When Cu3AsS4 (298 K) is measured, the longitudinal speed of sound is 5.5 km/s.